Values from experiment

MnO2 (P42/mnm, pyrolusite) by measurement -> density 5.03 g/cm³
Al23O27N5 (ceramic, ALON, cubic, 293 K) by measurement -> density 3.69 g/cm³
CdS (P63mc, greenockite, specific gravity of mineral) by measurement -> density 4.77 g/cm³
SiO2 (amorphous, glass, water-free reference density) by measurement -> density 2.2 g/cm³